Researchers measured Sr5Nb2Ta2O15 (ceramic, at 5.65 GHz) and found that its static permittivity is 33.2.